Reported measurements

| formula | activation energy of diffusion [eV], measured |
|---|---|
| Ta (Im-3m, bcc, for N) | 1.6045 |
| Si (intrinsic Si, neutral-vacancy component, for B) | 3.46 |
| Si (vacancy mechanism contribution, for Si) | 4.14 |
| Nb (bcc, below -50 C, small H concentration, for H) | 0.068 |
| SiO2 (amorphous, film, Sb2O5 vapor source, for Sb) | 8.75 |
| SiC (α, N doped, for Si, along c, 2273 to 2573 K) | 8.18 |
| SnO2 (film, chemical (ambipolar) diffusion, same value below and above 700 K, for O) | 0.3 |
| Ag (for Ni) | 2.3764 |
| Au (fcc, self-diffusion, for Au) | 1.9019 |
| Fe (Im-3m, α, paramagnetic range, for Cu) | 2.94 |
| NbH0.833 (β, for H, 163 to 193 K) | 0.18 |
| Si (intrinsic diffusion, for In) | 3.5 |
| BaO (diffusion of blue colour centres (electron-occupied oxygen vacancies), additively coloured crystals, for O vacancy) | 2.8 |
| Fe (γ, for H) | 0.4315 |
| UO2 (Fm-3m, fluorite, stoichiometric, intrinsic, for O) | 2.58 |
| Nb (effective, alloy with 0.6 at.% H and 0.44 at.% N, for H, 250 to 330 K) | 0.113 |